Measured properties

- NdRu4P12 (filled skutterudite): Curie temperature (experimental) 1.6 K
- Gd2CoMnO6 (polycrystal): Curie temperature (experimental) 104 K